Laboratory data

Q: What density has been measured for H2O (ordinary hexagonal ice, 273 K)?
A: 0.91 g/cm³.

Task: give the experimental result for Al2O3 (continuous fibre).
Answer: density 3.95 g/cm³